The energy gap in SrHgGeSe4 amounts to 2.42 eV.

How wide is the energy gap in Li2HgGeSe4? It's 2.27 eV.